| composition | density [g/cm³], measured |
|---|---|
| BaMg0.5Os0.5O3 (perovskite, from unit-cell volume) | 7.366 |
| Cu6PbO2(SeO3)2Cl5 (allochalcoselite, calculated from X-ray cell) | 4.606 |
| CdS (P63mc, greenockite (wurtzite), calculated from X-ray cell) | 4.82 |
| Al3Ti (tetragonal) | 3.4 |
| Ho6Pb2Se11 (orthorhombic, calculated from X-ray cell) | 7.3992 |
| YI3 (R-3, trigonal) | 4.62 |
| Ce2(SO4)3(H2O)4 (P21/c, monoclinic, calculated from the measured unit cell) | 3.32 |
| Si3N4 (ceramic, hot-pressed, 298 K) | 3.2 |